Measured properties

composition & method & thermal conductivity [W/(m K)] \\
\hline
C (graphite, 373 K) & experiment & 180 \\
Cu0.71Zn0.29 (70Cu-30Zn brass by weight, 273 K) & experiment & 97 \\
Al2O3 (sapphire, before irradiation, uncertainty about 33%, 293 K) & experiment & 25 \\
SiO2 (amorphous, 273 K) & experiment & 1.3 \\
BeO (ceramic, variable material, about 175 lb/ft3 density, 672 K) & experiment & 86 \\
YB4 (ceramic, pressed and sintered, 22-30% porosity, converted to zero porosity, 298 K) & experiment & 29 \\
Sn (typical value, moderate temperatures) & experiment & 64 \\
Sb (grey, mean over 0-100 C, 273 to 373 K) & experiment & 24 \\
Ru (P63/mmc, hcp) & experiment & 106 \\
AlN (ceramic, highest value for ceramic substrates) & experiment & 160 \\
AlN (ceramic, sintered with YF3 additive, reduced oxygen, 298 K) & experiment & 210 \\
(Ca2CoO3)0.7CoO2 (973 K) & experiment & 3 \\
Re (2000 K) & experiment & 52 \\
SrZr0.9Yb0.1O2.95 (perovskite, 773 K) & experiment & 1.3 \\
V (bcc, 373 K) & experiment & 31 \\
Ni (0.1% impurities, 473 K) & experiment & 73 \\
Cu (residual resistivity ratio 300, 300 K) & experiment & 398 \\
Sn (white, 293 K) & experiment & 67 \\
LiCaAlF6 (Cr-doped, along c, 298 K) & experiment & 5.1 \\
Al2O3 (ceramic, sintered, 99.5-99.8% pure, 3.82-3.90 g/cm3, 293 K) & experiment & 30 \\
SiO2 (amorphous, mean over 0-1000 C, 273 to 1273 K) & experiment & 2 \\
Mo (bcc) & experiment & 145 \\
Sr0.9La0.1(Zr0.25Sn0.25Ti0.25Hf0.25)O3 (perovskite, 873 K) & experiment & 1.9 \\
Au (473 K) & experiment & 311 \\